Values from experiment

composition & method & density [g/cm³] \\
\hline
BiFe0.99Zr0.01O3 (R3c, ceramic, R3c distorted perovskite, hexagonal axes, X-ray density, 298 K) & experiment & 8.33 \\
CuI & experiment & 5.67 \\
KI (cubic, specific gravity) & experiment & 3.13 \\
Ca(Dy0.5Ta0.5)O3 (perovskite-type) & experiment & 6.595 \\
TlVO3 (290 K) & experiment & 6.09 \\
FeAs2 & experiment & 7.4 \\
CaCO3 (calcite) & experiment & 2.71 \\
BaMnO4 (Pnma) & experiment & 4.851 \\
CaCO3 (Pnma, aragonite, measured specific gravity) & experiment & 2.947 \\
Ga2Te3 (zinc blende) & experiment & 5.57 \\
(NH4)AlSi3O8(H2O)0.5 (buddingtonite, measured specific gravity) & experiment & 2.32 \\
SnTe (cubic, 298 K) & experiment & 6.5 \\
Be (specific gravity of solid metal) & experiment & 1.85 \\
SmF3 (Pnma, orthorhombic YF3 type, X-ray density) & experiment & 6.643 \\
BaTiO3 (hexagonal) & experiment & 5.806 \\
K42Al42Si76O236(H2O)107 (zeolite W, fully hydrated zeolite) & experiment & 2.18 \\
Sb (293 K) & experiment & 6.618 \\
Mg(H2PO2)2(H2O)6 (cubic) & experiment & 1.59 \\
MnTiO3 (MnTiO3-I (pyrophanite)) & experiment & 4.54 \\
Tl2CO3 (monoclinic, 298 K) & experiment & 7.11 \\
GeSeTe (β, phase obtained by shock compression) & experiment & 5.2 \\
Cu (printed as specific gravity) & experiment & 8.95 \\
Cs2MgGe3Se8 (orthorhombic, calculated from X-ray cell) & experiment & 4.368 \\
BaSe & experiment & 4.937 \\
Al2O3 (R-3c, ceramic, α, ~99% pure) & experiment & 3.98 \\
Se (trigonal (γ-Se), calculated from X-ray cell) & experiment & 4.84 \\
NaAlSi2O6(H2O) (analcite) & experiment & 2.27 \\
Er10(C2)2I18 (P21/c, X-ray density, 293 K) & experiment & 6.242 \\
Cu2S (chalcocite, monoclinic, specific gravity) & experiment & 5.78 \\
Al2O3 (average value, from specific gravity) & experiment & 4 \\
Ca3Fe2(SiO4)3 (andradite, natural gem, from specific gravity) & experiment & 3.85 \\
VI2 (P-3m1, CdI2 type, 293 K) & experiment & 5 \\